Experimental results

Q: What superconducting temperature has been measured for CeRu3Si2?
A: 1 K.